When PbZr0.52Ti0.48O3 (powder) is measured, the ferroelectric Curie temperature is 630 K. When Nd0.55Y0.45MnO3 (polarisation along c) is measured, the ferroelectric Curie temperature is 24 K. Researchers measured Pb2Nb2O7 and found that its ferroelectric Curie temperature is 15.3 K. Researchers measured KTa0.667Nb0.333O3 (uppermost of three listed transitions) and found that its ferroelectric Curie temperature is 241 K. Researchers measured LiNbO3 and found that its ferroelectric Curie temperature is 1485 K. When TlS (lock-in transition from incommensurate phase) is measured, the ferroelectric Curie temperature is 318.6 K. Researchers measured HBr (Cmc21, orthorhombic Bb2_1m) and found that its ferroelectric Curie temperature is 90 K. When Cu3Nb2O8 is measured, the ferroelectric Curie temperature is 24 K. Researchers measured AgNbO3 (ferrielectric phase, on heating) and found that its ferroelectric Curie temperature is 345 K. When Li0.08Na0.92NbO3 (ceramic, on heating) is measured, the ferroelectric Curie temperature is 620 K. When Nd0.025Ba1.95Na0.975Nb5O15 is measured, the ferroelectric Curie temperature is 810 K. Researchers measured K0.95Li0.05Ta0.31Nb0.69O3 and found that its ferroelectric Curie temperature is 500 K. Researchers measured Ba0.75Ca0.25TiO3 (ceramic, at 1 kHz, on heating, sintered at 1450 C) and found that its ferroelectric Curie temperature is 385.39 K. When KNbO3 (perovskite) is measured, the ferroelectric Curie temperature is 712 K. When (NH4)2SO4 is measured, the ferroelectric Curie temperature is 224 K. Researchers measured Pb2FeNbO6 (rhombohedral) and found that its ferroelectric Curie temperature is 393 K.